As measured, Y is found to have a resistivity of 57.01 μΩ cm.
As measured, Ti0.1Zr0.4Nb0.5 (normal state, cold-worked and annealed at 700 C, 77 K) is found to have a resistivity of 42 μΩ cm.
As measured, PdSi (Pnma, MnP type, orthorhombic) is found to have a resistivity of 20 μΩ cm.
Pt (373 K) was studied experimentally, and its resistivity equals 14 μΩ cm.
As measured, Mg (293 K) is found to have a resistivity of 4.421 μΩ cm.
As measured, TiN (77 K) is found to have a resistivity of 24.34 μΩ cm.
As measured, Hg (solid, conductivity, solid, 125.7 K) is found to have a resistivity of 10.6 μΩ cm.
As measured, TiN (298 K) is found to have a resistivity of 25 μΩ cm.
Mo (273 K) was studied experimentally, and its resistivity equals 5.17 μΩ cm.
Ni0.76Al0.24 (300 K) was studied experimentally, and its resistivity equals 51.3 μΩ cm.
As measured, Pt (technically pure, 293 K) is found to have a resistivity of 10.8 μΩ cm.
As measured, CrB (rhombic) is found to have a resistivity of 69 μΩ cm.